Values from experiment

- Cu0.902Zn0.098 (α (fcc), 90-10 brass by weight, 298 K): density (experimental) 8.8 g/cm³